Measured properties

In the laboratory, BeO (P63mc, bromellite, elastic) shows a Debye temperature of 1270 K.
In the laboratory, Zn (from Mössbauer recoilless fraction, in the basal plane) shows a Debye temperature of 242 K.
In the laboratory, ThO2 (low-temperature limit) shows a Debye temperature of 415 K.
According to lab measurements, Ag (film, acoustic phonon characteristic temperature, Bloch-Grüneisen fit with exponent n = 5, resistivity) has a Debye temperature of 195 K.
According to lab measurements, Al (fcc, mean value) has a Debye temperature of 394 K.
According to lab measurements, Sn24P19.3Br8 (inverse clathrate, average over all framework positions, diffraction) has a Debye temperature of 220 K.
In the laboratory, FeS2 (from measurements near half the Debye temperature) shows a Debye temperature of 630 K.
In the laboratory, La (P63/mmc, dhcp) shows a Debye temperature of 142 K.
According to lab measurements, Ba0.075Sr0.025Yb0.1Co4Sb12 (Im-3, polycrystal, skutterudite, 99.4% dense, elastic, 298 K) has a Debye temperature of 327 K.
In the laboratory, Sr8Ga16Si25Ge5 (type-I clathrate, calorimetric) shows a Debye temperature of 355 K.
In the laboratory, Cd (from elastic constants at ordinary temperatures, elastic) shows a Debye temperature of 174 K.
In the laboratory, Cu (from elastic constants at 0 K, elastic) shows a Debye temperature of 347 K.
According to lab measurements, Zn (from about half the Debye temperature up to it, calorimetric) has a Debye temperature of 245 K.
According to lab measurements, K has a Debye temperature of 100 K.
In the laboratory, SrY2O4 (Pnma, ceramic, elastic) shows a Debye temperature of 471 K.
In the laboratory, KCl0.83Br0.17 (elastic) shows a Debye temperature of 216 K.